compound, source, isomer shift [mm/s]
"Fe2O3 (γ (maghemite), B-site Fe3+, relative to metallic Fe at room temperature, for Fe, 298 K)", measured, 0.37
"AuAl2 (relative to Au in Pt (197Au, 77 keV), for Au)", measured, 6.03
"Fe5Ge3 (P63/mmc, B8_2, 2a site, relative to iron, for Fe, 520 K)", measured, 0.13
"BaFe10Mn2O19 (hexaferrite, 4f1 site, relative to alpha-Fe, for Fe, 80 K)", measured, 0.24